| compound | density [g/cm³], experimental |
|---|---|
| ZnCO3 (smithsonite, specific gravity of mineral) | 4.4 |
| NaH2PO4(H2O) (293 to 298 K) | 2 |
| Pt0.663Ir0.337 (298 K) | 22 |
| CaSiO3 (Pm-3m, cubic perovskite, zero-pressure value from equation-of-state fit, 298 K) | 4.3 |
| GaSb (zinc blende) | 5.7 |
| Mg6Cr2(CO3)(OH)16(H2O)4 (stichtite, natural sample, South Africa) | 2.2 |
| Ti3AlC2 | 4.2 |
| K3N(SO3)3(H2O)2 (Pnma, directly measured density) | 2.3 |